| Crystal | Band gap (eV) |
|---|---|
| C₂ReW | 0 |
| Zr₃Al₃C₅ | 0 |